compound	vacancy migration energy (experimental) [eV]
Au (Fm-3m, fcc, stage III recovery activation energy, attributed to vacancy migration)	0.82